Laboratory data

BaO (298 K) | measured | formation enthalpy -559 kJ/mol